Reported measurements

Q: What refractive index has been measured for SbNbO4 (at 589 nm, stibiocolumbite, middle principal value)?
A: 2.4.

Task: give the experimental result for AgBr (long-wavelength limit, n infinity).
Answer: refractive index 2.2

Task: give the experimental result for CaCO3 (at 589 nm, vaterite, along c).
Answer: refractive index 1.6

Task: give the experimental result for Na6(SO4)2CO3 (at 589 nm, middle principal value).
Answer: refractive index 1.5

Task: give the experimental result for Al2SiO5 (P-1, at 589 nm, kyanite, mean refractive index).
Answer: refractive index 1.7

Task: give the experimental result for Al(SO4)F(H2O)5 (Pbca, at 589 nm, khademite, least principal value).
Answer: refractive index 1.4

Task: give the experimental result for CuCl (at 10600 nm).
Answer: refractive index 1.9

Q: What refractive index has been measured for CaMgSi2O6 (C2/c, at 589 nm, diopside, natural crystal, middle principal value)?
A: 1.7.

Q: What refractive index has been measured for SiO2 (at 632.8 nm, α-quartz, along c)?
A: 1.6.

Task: give the experimental result for PbWO4 (at 589.2 nm).
Answer: refractive index 2.2

Q: What refractive index has been measured for LiRbB4O7 (at 587.5 nm, least principal value, 298 K)?
A: 1.5.

Task: give the experimental result for InAs (F-43m, at 10600 nm, zincblende).
Answer: refractive index 3.5

Task: give the experimental result for Rb2Ni(SO4)2(H2O)6 (at 431 nm, middle principal value).
Answer: refractive index 1.5

Q: What refractive index has been measured for Li(N2H5)BeF4 (at 644 nm, least principal value)?
A: 1.4.

Q: What refractive index has been measured for TeO2 (at 589 nm, tellurite, middle principal value)?
A: 2.2.

Q: What refractive index has been measured for Mg7Si8O22(OH)2 (at 589 nm, anthophyllite, synthetic end-member, least principal value)?
A: 1.6.